| compound | Debye temperature [K], experimental |
|---|---|
| RbCl (from elastic constants, elastic) | 162 |